Reported measurements

| formula | activation energy of diffusion [eV], experimental |
|---|---|
| AgBr (for Ag, 473 to 623 K) | 0.87 |
| U (β, for U, 973 to 1028 K) | 1.8213 |
| Mg (P63/mmc, film, hcp, implanted He before clustering, dissociation mechanism, for He) | 0.6 |
| GaAs (for Sn, 700 to 1250 K) | 2.5 |
| W (0.13 at.% Fe, for Fe, 2200 to 2800 K) | 6.071 |
| NbC (for C, 1920 to 3110 K) | 3.3217 |
| V (for Fe, 1688 to 2090 K) | 4 |
| Si (for Pr, 1373 to 1553 K) | 1.74 |
| Si (doubly negative vacancy term, scales (n/ni)^2, for P) | 4.37 |
| LaF3 (for F) | 0.45 |
| Ti (for H) | 0.54 |
| PbI2 (for Pb, 387 to 438 K) | 1.3009 |
| Ti (β, for H) | 0.288 |
| Ge (diamond, self-diffusion, for Ge) | 3.1 |
| Pd (above 100 K, for D) | 0.206 |
| Si (above 750 C, for O) | 2.56 |